Values from experiment

## U (273 K)
Measured results
heat capacity: 29 J/(mol K)

## Ge2Sb2Te5
Measured results
heat capacity: 210 J/(mol K)

## Sb
Measured results
heat capacity: 24 J/(mol K)

## Al2O3 (ceramic, 99% alumina substrate)
Measured results
heat capacity: 78 J/(mol K)

## KO2 (298 K)
Measured results
heat capacity: 78 J/(mol K)

## HgI2 (red, tetragonal, 298 K)
Measured results
heat capacity: 77 J/(mol K)

## ZnS (F-43m, sphalerite, 298 K)
Measured results
heat capacity: 46 J/(mol K)

## Na2HPO4(H2O)12
Measured results
heat capacity: 607 J/(mol K)

## Na2SO4(H2O)10 (solid)
Measured results
heat capacity: 610 J/(mol K)

## BeF2 (crystalline, not glass, 300.04 K)
Measured results
heat capacity: 52 J/(mol K)

## Cu (298 K)
Measured results
heat capacity: 25 J/(mol K)

## Ti (298 K)
Measured results
heat capacity: 25 J/(mol K)

## Sn (specific heat relative to water = 1, historical 1819 measurement)
Measured results
heat capacity: 26 J/(mol K)

## Sn
Measured results
heat capacity: 25 J/(mol K)

## Al2O3 (ceramic, 99.8% Al2O3, 0.2% MgO, 96% dense, 293 K)
Measured results
heat capacity: 81 J/(mol K)

## CaSO4(H2O)2 (gypsum, mean over 0 to 100 C, 273 to 373 K)
Measured results
heat capacity: 187 J/(mol K)